Reported measurements

GdPd (Cmcm, CrB type, for Gd) | measured | effective paramagnetic moment 8.31 μB